Measured properties

Researchers measured Si (acceptor, substitutional, at liquid-helium temperature, for B) and found that its defect level above the valence band is 44.3 meV.
When ZnSe (film, shallow acceptor, lightly N-doped MBE layer, corrected for strain, for N) is measured, the defect level above the valence band is 111.3 meV.
Researchers measured SiC (P63mc, 4H, acceptor, for B) and found that its defect level above the valence band is 285 meV.
Researchers measured ZnS (acceptor, for Na) and found that its defect level above the valence band is 190 meV.
When GaP (acceptor, Ga site, for Be) is measured, the defect level above the valence band is 56.6 meV.
Researchers measured GaP (1.1e+17 carriers per cm³, acceptor, thermal, compensating donors 4.9e16 cm-3, for C) and found that its defect level above the valence band is 42.9 meV.
Researchers measured ZnSe (film, acceptor, shallow, corrected to unstrained ZnSe, for Li) and found that its defect level above the valence band is 114.2 meV.
Researchers measured Si (A+ state of acceptor, binding of second hole (+/0), for In) and found that its defect level above the valence band is 5.9 meV.
When SiC (R3m, 15R, acceptor, cubic-like site, for B) is measured, the defect level above the valence band is 700 meV.
When GaAs (acceptor, As site, low temperature, for C) is measured, the defect level above the valence band is 27 meV.
When ZnO (shallow acceptor, approximate, for Na) is measured, the defect level above the valence band is 300 meV.
Researchers measured GaN (P63mc, wurtzite, acceptor, approximate activation energy, for Mg) and found that its defect level above the valence band is 170 meV.
Researchers measured GaAs (for Si) and found that its defect level above the valence band is 35.2 meV.
When InP (film, shallow acceptor, Yb on In site, approximate, for Yb) is measured, the defect level above the valence band is 45 meV.
When GaN (acceptor, thermal ionization, approximate, low densities, for Mg) is measured, the defect level above the valence band is 200 meV.
Researchers measured GaAs (acceptor, hole trap HB1, Cr-related, for Cr) and found that its defect level above the valence band is 780 meV.
Researchers measured ZnSe (acceptor, for Na) and found that its defect level above the valence band is 126 meV.
When In0.53Ga0.47As (acceptor, for Fe) is measured, the defect level above the valence band is 460 meV.
Researchers measured ZnTe (acceptor, for Ag) and found that its defect level above the valence band is 110 meV.
When Si (A+ state of acceptor, binding of second hole (+/0), for Ga) is measured, the defect level above the valence band is 1.8 meV.
Researchers measured GaAs (acceptor, Ga site, low temperature, for Be) and found that its defect level above the valence band is 28 meV.
When Ge (double acceptor, neutral, substitutional, for Zn) is measured, the defect level above the valence band is 32.63 meV.
When GaAs (acceptor, cation site, for Be) is measured, the defect level above the valence band is 28 meV.
When SiC (acceptor, activation energy at low doping, for B) is measured, the defect level above the valence band is 350 meV.
Researchers measured CuInSe2 (acceptor, Cu-rich and In-rich material, for Se vacancy) and found that its defect level above the valence band is 130 meV.
Researchers measured Ge (acceptor, ground-state ionization energy, for B) and found that its defect level above the valence band is 10.8 meV.
Researchers measured Si (acceptor, ground state, for Ga) and found that its defect level above the valence band is 71 meV.
When ZnSe (acceptor, for Ag) is measured, the defect level above the valence band is 431 meV.
When SiC (R3m, 15R, acceptor, c-site, for Al, 4 K) is measured, the defect level above the valence band is 236 meV.
Researchers measured SiC (4H, acceptor, for B, 300 K) and found that its defect level above the valence band is 285 meV.
When GaN (acceptor, Ga site, activation energy, for Mg) is measured, the defect level above the valence band is 200 meV.
When GaN (film, acceptor activation energy, uniformly doped, for Mg) is measured, the defect level above the valence band is 200 meV.